Reported measurements

Researchers measured GdS ((100) face, 50 g load, cleavage plane) and found that its microindentation hardness is 290 kgf/mm².